Sb | experimental | density 6.58 g/cm³
Zr (hcp, 293 K) | experimental | density 6.5 g/cm³
Al5(PO4)3(SO4)(OH)4(H2O)4 (kribergite, triclinic, calculated from X-ray cell) | experimental | density 1.95 g/cm³
CsGaGeS4 (orthorhombic, calculated from X-ray cell) | experimental | density 3.507 g/cm³
Ca2B6O11(H2O)13 (P21/c, inyoite, 293 K) | experimental | density 1.875 g/cm³
NH4HCO3 (293 K) | experimental | density 1.58 g/cm³
Be (polycrystal, mirror-grade, indicative value, 298 K) | experimental | density 1.85 g/cm³
Na8UW10O36(H2O)30 (C2/c) | experimental | density 3.42 g/cm³
NaCaB5O9(H2O)5 (probertite) | experimental | density 2.14 g/cm³
Be2SiO4 (R-3, phenakite) | experimental | density 2.95 g/cm³
ZrSiO4 (zircon, 298 K) | experimental | density 4.69 g/cm³
(NH4)8Ce(SO4)6(H2O)5 (298 K) | experimental | density 1.985 g/cm³
Lu2(SO4)3(H2O)8 | experimental | density 3.3 g/cm³
CuErPbSe3 (orthorhombic) | experimental | density 7.884 g/cm³
NbCl4 | experimental | density 3.14 g/cm³
Pb2Cu(AsO4)(SO4)(OH) (P21/m, arsentsumebite, calculated from X-ray cell) | experimental | density 6.39 g/cm³
PdAsSe (kalungaite, calculated from X-ray cell, natural mineral) | experimental | density 7.59 g/cm³
BN (w-BN, wurtzite-like) | experimental | density 3.49 g/cm³
Pt0.7472Ir0.2528 | experimental | density 21.7 g/cm³
UO2.20 (Fm-3m, fluorite) | experimental | density 11.27 g/cm³
As (γ, 293 K) | experimental | density 2 g/cm³
NaAl3Si3O10(OH)2 (paragonite) | experimental | density 2.78 g/cm³
MgCO3(H2O)3 (nesquehonite, given as specific gravity) | experimental | density 1.852 g/cm³
Sr (α, 300 K) | experimental | density 2.6 g/cm³
Fe3S4 (Fd-3m, greigite, given as specific gravity) | experimental | density 4.05 g/cm³
In2Pb4Bi4S13 (orthorhombic, calculated from X-ray cell) | experimental | density 6.783 g/cm³
CaCO3 (calcite, 298 K) | experimental | density 2.711 g/cm³
Bi0.8Sm0.2FeO3 (ceramic, X-ray density, nominal composition, minor impurity phases present) | experimental | density 8.2 g/cm³
Be (grade O-30, 298 K) | experimental | density 1.85 g/cm³
SnI4 (293 K) | experimental | density 4.56 g/cm³
As3S5AlCl4 (calculated from X-ray cell) | experimental | density 2.64 g/cm³
Li2NH (Fm-3m, anti-fluorite) | experimental | density 1.48 g/cm³